Measured properties

Q: What linear thermal expansion coefficient has been measured for BeO (ceramic, substrate, density 2.85 g/cm3, 298 to 773 K)?
A: 7.5 10⁻⁶/K.

Task: give the experimental result for Cd (P63/mmc, hcp, in the basal plane, 293 K).
Answer: linear thermal expansion coefficient 20 10⁻⁶/K

Q: What linear thermal expansion coefficient has been measured for Fe2SiO4 (fayalite, 293 to 1073 K)?
A: 10 10⁻⁶/K.

Task: give the experimental result for InN (P63mc, wurtzite, along a, 360 K).
Answer: linear thermal expansion coefficient 4.2 10⁻⁶/K

Q: What linear thermal expansion coefficient has been measured for ZrW2O8 (cubic, average across the 428 K structural transition, 298 to 873 K)?
A: -5.6 10⁻⁶/K.

Q: What linear thermal expansion coefficient has been measured for Mo (8 K)?
A: 0.0054 10⁻⁶/K.

Q: What linear thermal expansion coefficient has been measured for Be2SiO4 (phenakite, along c, 298 to 963 K)?
A: 6.4 10⁻⁶/K.

Task: give the experimental result for AlFe (600 K).
Answer: linear thermal expansion coefficient 20 10⁻⁶/K